Measured properties

## ZnGeP2 (I-42d, chalcopyrite, in the basal plane)
Experimental results
electronic permittivity: 9.749

## SiC (F-43m, zincblende)
Experimental results
electronic permittivity: 6.48

## EuS (Fm-3m, cubic)
Experimental results
electronic permittivity: 4.9

## CdCr2Se4 (80 K)
Experimental results
electronic permittivity: 11.3

## Bi2Se3 (in the basal plane)
Experimental results
electronic permittivity: 29

## RbCl (square of refractive index)
Experimental results
electronic permittivity: 2.2

## TlSe (I4/mcm, tetragonal)
Experimental results
electronic permittivity: 12

## LiNbO3 (along c, 300 K)
Experimental results
electronic permittivity: 4.6